[measured] Os (to 6 neighbours in same close-packed layer, for Os-Os, 298 K): bond length = 2.734 Å